Experiments find that Ag3AsS3 (d15) has a second-harmonic coefficient of 12 pm/V.
Experiments find that LiNbO3 (at 1064 nm, d31) has a second-harmonic coefficient of -4.35 pm/V.
Experiment gives KH2PO4 (d36) a second-harmonic coefficient of 0.39 pm/V.
Experiment gives KH2PO4 (at 1060 nm, d36) a second-harmonic coefficient of 0.51 pm/V.
Experiments find that LiInSe2 (d31) has a second-harmonic coefficient of 10.6 pm/V.
Experiments find that KH2PO4 (at 1058.2 nm, d14) has a second-harmonic coefficient of 0.42 pm/V.
Experiments find that ZnGeP2 (chalcopyrite, d14) has a second-harmonic coefficient of 75 pm/V.
Experiment gives LiIO3 (at 1064.2 nm, d14, relative to quartz d11) a second-harmonic coefficient of 0.35 pm/V.
Experiment gives LiTaO3 (at 1313 nm, d33) a second-harmonic coefficient of 10.7 pm/V.
Experiment gives BaB2O4 (β, d22, magnitude; sign opposite to d31) a second-harmonic coefficient of 2.3 pm/V.
Experiment gives ZnTe (F-43m, at 1058 nm, zincblende, d36, relative to CdS d33) a second-harmonic coefficient of 89.6 pm/V.
Experiments find that LiB3O5 (d32) has a second-harmonic coefficient of 0.88 pm/V.
Experiment gives LiIO3 (at 1064 nm, d31) a second-harmonic coefficient of 4.4 pm/V.
Experiments find that AgInSe2 (I-42d, chalcopyrite, d14, relative to GaAs d14 = 90 pm/V) has a second-harmonic coefficient of 37.6 pm/V.
Experiments find that GaSe (at 10600 nm, d22, absolute value, measured relative to CdSe d31) has a second-harmonic coefficient of 54 pm/V.
Experiment gives LiNbO3 (at 1060 nm, d31) a second-harmonic coefficient of -5.44 pm/V.